E_g(Cu₂MgSnS₄) = 1.6 eV.

Another example is Cu₂Sn₃S₇, with a bandgap of about 0.93 eV.